Laboratory data

By experiment, one obtains for BeAl2O4 (298 K) a formation enthalpy of -2280 kJ/mol.

By experiment, one obtains for TiBr3 (298 K) a formation enthalpy of -546.4 kJ/mol.

Measurements on Ca4Al2(SO4)(OH)12(H2O)6 (298 K) yield a formation enthalpy of -8778 kJ/mol.

By experiment, one obtains for LaNi3Cu2 (P6/mmm, CaCu5 type, 298 K) a formation enthalpy of -128.3 kJ/mol.

By experiment, one obtains for PbO (Pbcm, massicot, 298.15 K) a formation enthalpy of -218.1 kJ/mol.

Measurements on UO2.95 (α, 298.15 K) yield a formation enthalpy of -1211.3 kJ/mol.

By experiment, one obtains for Ca3Al2O6 (298 K) a formation enthalpy of -3561 kJ/mol.

Measurements on Ti2O3 (298 K) yield a formation enthalpy of -1570 kJ/mol.